composition	Young's modulus (measured) [GPa]
GeO2 (P42/mnm, tetragonal)	378
WC (reinforcement filament or whisker)	717